Laboratory data

By experiment, one obtains for Co0.01Cu0.99 a Curie-Weiss temperature of -8.5 K.

Measurements on HoFe5Al7 (I4/mmm, ThMn12 type) yield a Curie-Weiss temperature of 186 K.

By experiment, one obtains for Pd0.98Gd0.02 a Curie-Weiss temperature of 1.7 K.

By experiment, one obtains for UAl3 (Pm-3m, AuCu3 type) a Curie-Weiss temperature of -600 K.

By experiment, one obtains for Co0.995Ni0.005Sb3 (polycrystal, undoped CoSb3 susceptibility subtracted) a Curie-Weiss temperature of -16 K.

Measurements on Gd2Al (approximate) yield a Curie-Weiss temperature of 150 K.

By experiment, one obtains for Cs2FeF5 a Curie-Weiss temperature of -135 K.

Measurements on Pd2MnAl (B2) yield a Curie-Weiss temperature of -215 K.

By experiment, one obtains for Mn0.0208Cu0.9792 (slow-cooled solid solution) a Curie-Weiss temperature of 14 K.

Measurements on MnTe yield a Curie-Weiss temperature of -715 K.

By experiment, one obtains for Ho5Co6Sn18 (I41/acd, Tb5Rh6Sn18 type) a Curie-Weiss temperature of 51 K.

Measurements on Na2CoFeF7 (weberite type) yield a Curie-Weiss temperature of -100 K.

Measurements on Nd (P63/mmc, α, double close-packed hexagonal, along a) yield a Curie-Weiss temperature of 5 K.

By experiment, one obtains for YbNiB4 (along c) a Curie-Weiss temperature of -96 K.

By experiment, one obtains for CeCuSn (P63/mmc, CaIn2 type) a Curie-Weiss temperature of 5 K.

By experiment, one obtains for NdCr2Al20 (Fd-3m, CeCr2Al20 type, fit above 200 K, along [110]) a Curie-Weiss temperature of -69 K.